Laboratory data

NiO (volume diffusion, in air, self-diffusion coefficient without tracer correlation factor, for Ni, 1573 to 2023 K) | lab-measured | activation energy of diffusion 2.94 eV